Measured properties

- GaN (film, n-type, on sapphire with 20 nm GaN buffer, Hall, 298 K): electron mobility (measured) 900 cm²/(V s)
- Si (undoped, 300 K): electron mobility (measured) 1500 cm²/(V s)
- Cd2SnO4 (Fd-3m, film, 5.6e+20 carriers per cm³, spinel, polycrystalline, pulsed laser deposited at 550 C in O2, Hall, 298 K): electron mobility (measured) 35 cm²/(V s)
- In0.53Ga0.47As (low-field, lattice matched to InP, 298 K): electron mobility (measured) 12000 cm²/(V s)